Experimental results

composition, source, electron mobility [cm²/(V s)]
"ZnO (film, 1.2e+17 carriers per cm³, n-type, MBE on c-sapphire with annealed MgO buffer, Hall, 298 K)", experimental, 120
"Te (intrinsic range, 358 K)", experimental, 1100
"C (Fd-3m, film, diamond, homoepitaxial, P-doped at 2e15 cm-3, 298 K)", experimental, 1060
"CdTe (highest reported, 300 K)", experimental, 1050
"SiC (P63mc, film, 4H, n-type epilayer, lightly doped, 300 K)", experimental, 948
"GaN (P63mc, wurtzite, approximate, 300 K)", experimental, 1400
"ZnO (film, 4.3e+20 carriers per cm³, n-type, Al-doped, ALD at 170 C)", experimental, 7
"Al0.12Ga0.88N (film, 1.6e+11 carriers per cm³, n-type, undoped, as grown by MOCVD, Hall, 298 K)", experimental, 110.8
AgI (F-43m), experimental, 50
"CdTe (n-type, high-resistivity (1e7-1e8 ohm cm))", experimental, 600
Cd0.8Zn0.2Te (298 K), experimental, 1000
"CoSi (P213, approximate value, undoped n-type semimetal, 298 K)", experimental, 100